NdBO3 (triclinic) | experimental | unit cell a = 6.3 Å, b = 6.548 Å, c = 6.549 Å
Sn (grey, cF8) | experimental | unit cell a = 6.489 Å
Na2MoO4 (Mod. 2, orthorhombic) | experimental | unit cell a = 10.912 Å, b = 12.872 Å, c = 6.485 Å
Si (diamond) | experimental | unit cell a = 5.431 Å
MgIn2O4 (Fd-3m, H1_1 (spinel type)) | experimental | unit cell a = 8.83 Å
NiO (NaCl type, rhombohedrally distorted) | experimental | unit cell a = 4.18 Å
HfSe3 (ZrSe3 type, variant B) | experimental | unit cell a = 5.388 Å, b = 3.722 Å, c = 9.428 Å
AlN (P63mc, wurtzite, 298 K) | experimental | unit cell c = 4.982 Å
Ho2OsB6 (powder, Y2ReB6 type) | experimental | unit cell a = 9.123 Å, b = 11.491 Å, c = 3.632 Å
Hg3AsSe4I (hexagonal) | experimental | unit cell a = 7.69 Å, c = 9.968 Å
CaCu(UO2)(PO4)2(H2O)4 (ulrichite) | experimental | unit cell a = 12.79 Å, b = 6.85 Å, c = 13.02 Å
MnBe2 (P63/mmc, C14) | experimental | unit cell a = 4.24 Å, c = 6.92 Å
Fe (fcc) | experimental | unit cell a = 3.59 Å
Pb9Sb22S42 (zinkenite) | experimental | unit cell c = 8.64 Å
Mn3AuN (Pm-3m, perovskite) | experimental | unit cell a = 4.023 Å
Pb5Bi6Se14 (monoclinic) | experimental | unit cell a = 16.01 Å